Values from experiment

Cu3(AsO4)2 (lammerite) | experimental | unit cell a = 5.079 Å, b = 11.611 Å, c = 5.394 Å
GeS (SnS type) | experimental | unit cell c = 4.301 Å
SrCuO2 | experimental | unit cell a = 3.565 Å, b = 16.326 Å, c = 3.921 Å
Gd2Te5 (Nd2Te5 type) | experimental | unit cell a = 4.336 Å, b = 43.6 Å, c = 4.336 Å
LuBa2Cu3O7 (orthorhombic 1-2-3) | experimental | unit cell a = 3.802 Å, b = 3.87 Å, c = 11.645 Å
Nd0.5Ca0.5MnO3 (powder, orthorhombic perovskite, 298 K) | experimental | unit cell a = 5.399 Å, b = 7.591 Å, c = 5.377 Å
U3As4 (I-43d, Th3P4 type) | experimental | unit cell a = 8.521 Å
Y0.50Pr0.50Ba2Cu3O7 (polycrystal, oxygen content 7-δ) | experimental | unit cell a = 3.838 Å, b = 3.903 Å, c = 11.689 Å
EuFCl (P4/nmm, PbFCl type) | experimental | unit cell c = 6.971 Å
La (α, hexagonal ABAC, 293 K) | experimental | unit cell a = 3.77 Å, c = 12.131 Å
Rb2CeO3 (R-3m, powder, high-temperature, α-NaFeO2 type) | experimental | unit cell a = 3.84 Å, c = 18.47 Å
MgCO3 (R-3c, magnesite) | experimental | unit cell a = 4.62 Å, c = 14.99 Å